Reported measurements

When Zr40Cu57Fe3 (amorphous, melt-quenched foil, host susceptibility subtracted, for Fe) is measured, the effective paramagnetic moment is 0.8 μB. Researchers measured Na3RuCl6(H2O)12 (for Ru, 300 K) and found that its effective paramagnetic moment is 2.24 μB. Researchers measured DyBi (Fm-3m, NaCl type, for Dy) and found that its effective paramagnetic moment is 10.8 μB. When Rh2MnAl (B2, approximate, per formula unit, one Mn, for Mn) is measured, the effective paramagnetic moment is 4.1 μB. When Mn0.01Ag0.99 (spin-glass alloy, clusters may enhance moment, for Mn) is measured, the effective paramagnetic moment is 5.5 μB. When YFe2 (Fd-3m, MgCu2 type, from Curie constant, for Fe) is measured, the effective paramagnetic moment is 3.02 μB. Researchers measured ErH3.02 (polycrystal, for Er) and found that its effective paramagnetic moment is 9.54 μB. Researchers measured MnF3 (C2/c, monoclinic, for Mn) and found that its effective paramagnetic moment is 5 μB. When Cs2NaYCl6 (Cf3+ dopant in diamagnetic host, for Cf, 20 to 100 K) is measured, the effective paramagnetic moment is 10 μB. Researchers measured K2CuFe(CN)6 (from susceptibility at one temperature, for Cu, 293 K) and found that its effective paramagnetic moment is 1.85 μB. When CeIr3Si2 (Imma, polycrystal, ErRh3Si2 type, Curie-Weiss fit 100-300 K, for Ce) is measured, the effective paramagnetic moment is 2.57 μB. Researchers measured Gd2Co7B3 (P6/mmm, for Co) and found that its effective paramagnetic moment is 2.32 μB.